Experimental results

Q: What Poisson's ratio has been measured for Fe (polycrystal, Voigt-Reuss-Hill average of single-crystal data, 300 K)?
A: 0.288.

Task: give the experimental result for Bi0.5Sb1.5Te3 (zone melted, textured, along normal to zone-melting direction).
Answer: Poisson's ratio 0.36

Task: give the experimental result for W (fibre, 50-500 um diameter).
Answer: Poisson's ratio 0.28

Task: give the experimental result for Al2O3 (ceramic, engineering ceramic).
Answer: Poisson's ratio 0.25